Values from experiment

Experiments find that AgBr (microscopic mobility, Hall, 298 K) has a hole mobility of 1.7 cm²/(V s).

Experiments find that GaP (F-43m, zinc blende) has a hole mobility of 135 cm²/(V s).

Experiments find that W (Hall, 298 K) has a hole mobility of 19.7 cm²/(V s).

Experiment gives LaCuOSe (P4/nmm, film, 1.7e+21 carriers per cm³, heavily Mg-doped epitaxial film, 298 K) a hole mobility of 3.5 cm²/(V s).

Experiment gives Si (B-implanted layer, B concentration 2e21 cm-3, approximate, drift) a hole mobility of 40 cm²/(V s).

Experiment gives Pb0.946Eu0.054Se (film, 2.3e+18 carriers per cm³, p-type, Ag doped, epilayer on BaF2, Hall coefficient at 1 T, Hall, 300 K) a hole mobility of 240 cm²/(V s).

Experiments find that PbSe (rock salt, 300 K) has a hole mobility of 950 cm²/(V s).

Experiment gives AgBr (Fm-3m, NaCl type, 300 K) a hole mobility of 2 cm²/(V s).